When GaP (to metallic phase) is measured, the transition pressure is 22.5 GPa.
When Bi (III (bct), to phase V (bcc), 300 K) is measured, the transition pressure is 7.7 GPa.
Researchers measured Dy (P63/mmc, polycrystal, dhcp, to distorted fcc (hR24), on compression, 298 K) and found that its transition pressure is 42 GPa.
When Nd (Fm-3m, cF4-Cu type, to hR24-Pr type, 298 K) is measured, the transition pressure is 17 GPa.
Researchers measured AlH3 (monoclinic high-pressure phase, to cubic metallic Pm-3n phase) and found that its transition pressure is 100 GPa.
Researchers measured Er (kink in shock Hugoniot, second-order electronic transition, not structural, shock-heated) and found that its transition pressure is 123 GPa.
When H2O (ice VI, to ice VII, increasing pressure, 315 K) is measured, the transition pressure is 2.25 GPa.
When N2 (solid, to amorphous semiconducting nonmolecular nitrogen, on compression, kinetically hindered, 300 K) is measured, the transition pressure is 150 GPa.
Researchers measured KNO2 (382.5 K) and found that its transition pressure is 0.98 GPa.
When MgSiO3 (perovskite, to post-perovskite (Cmcm), 2500 K) is measured, the transition pressure is 120 GPa.
Researchers measured Y2O3 (C2/m, B-type, to A-type trigonal, approximate, in C-B-A sequence) and found that its transition pressure is 19 GPa.
Researchers measured Ca (oC8 (Ca-V), to oP4 (Ca-VI), 298 K) and found that its transition pressure is 158 GPa.
Researchers measured Mg0.9Fe0.1Al0.1Si0.9O3 (perovskite, to post-perovskite, onset of two-phase region, 2500 K) and found that its transition pressure is 112 GPa.
When SiO2 (P42/mnm, rutile, to CaCl2 type) is measured, the transition pressure is 50 GPa.
Researchers measured Cd0.9Mn0.1Te (F-43m, zincblende, to rock-salt (B1) structure) and found that its transition pressure is 3.3 GPa.
Researchers measured InN (P63mc, wurtzite, to rock-salt (NaCl), on loading) and found that its transition pressure is 10 GPa.